Laboratory data

Experiment gives Rh (298 K) a Young's modulus of 372 GPa.
Experiments find that Al2O3 (α) has a Young's modulus of 360 GPa.
Experiments find that W (673 K) has a Young's modulus of 388.2 GPa.
Experiment gives SiC (ceramic, pressureless sintered, density 3.13 g/cm3) a Young's modulus of 410 GPa.
Experiments find that Mo (99.9% pure, annealed, 294 K) has a Young's modulus of 324 GPa.
Experiments find that C (Fd-3m, diamond, indenter tip, reference value) has a Young's modulus of 1140 GPa.
Experiment gives Sn (polycrystal, recrystallised, fine-grained) a Young's modulus of 44.3 GPa.
Experiment gives C (graphite, whisker, along its axis) a Young's modulus of 979 GPa.